Values from experiment

Q: What refractive index has been measured for BaF2 (at 254 nm)?
A: 1.512.

Task: give the experimental result for Ba10(PO4)6(CO3) (at 589 nm, hexagonal, along c).
Answer: refractive index 1.683

Q: What refractive index has been measured for SiO2 (at 589 nm, quartz, natural mineral, along c)?
A: 1.553.

Task: give the experimental result for CaSiO3 (P-1, at 589 nm, wollastonite-1A, pure compound, least principal value).
Answer: refractive index 1.618

Q: What refractive index has been measured for C (Fd-3m, diamond, average index)?
A: 2.42.

Q: What refractive index has been measured for BaSO4 (at 589 nm, baryte, greatest principal value)?
A: 1.65.

Q: What refractive index has been measured for SiO2 (at 6000 nm, quartz, along c)?
A: 1.33.

Task: give the experimental result for ZnCO3 (at 589 nm, rhombohedral, in the basal plane).
Answer: refractive index 1.85

Q: What refractive index has been measured for Ca3ZrSi2O9 (P21/c, at 589 nm, baghdadite, greatest principal value)?
A: 1.67.

Task: give the experimental result for MnSeI2 (amorphous, mean index, dark grey form).
Answer: refractive index 1.78

Q: What refractive index has been measured for (NH4)2B10O16(H2O)5 (at 589 nm, ammonioborite)?
A: 1.487.

Q: What refractive index has been measured for MgSO4(H2O)7 (at 589 nm, epsomite, single value)?
A: 1.46.

Q: What refractive index has been measured for CdGeAs2 (amorphous, long-wavelength limit)?
A: 3.85.

Task: give the experimental result for NaAlSi2O6 (at 589 nm, jadeite, anisotropic crystal).
Answer: refractive index 1.66

Q: What refractive index has been measured for PCl5 (at 589 nm, tetragonal, greatest principal value)?
A: 1.708.

Task: give the experimental result for BN (at 589 nm, 3-coordinate polymorph).
Answer: refractive index 1.952